Reported measurements

## Pu (ε (bcc), phase stable at 480-641 C)
Measured results
density: 16 g/cm³

## CuAl4(SO4)(OH)12(H2O)3 (P21, chalcoalumite)
Measured results
density: 2.3 g/cm³

## AlF3 (R32, D0_14 type)
Measured results
density: 3.2 g/cm³

## KB5O8(H2O)4 (santite)
Measured results
density: 1.7 g/cm³